Laboratory data

compound	density (measured) [g/cm³]
CdTe (zincblende, 300 K)	5.8
Th(SO4)2(H2O)9 (monoclinic)	2.8
F2 (solid, solid at melting point, 53.48 K)	1.8
CuUO4(H2O)2 (P-1, vandenbrandeite)	5.1
Si (at 273 or 293 K)	2.3
CeO2 (cerianite, 299 K)	7.2
FeS0.9 (mackinawite)	4.1
Zn (P63/mmc, hcp, 293 K)	7.1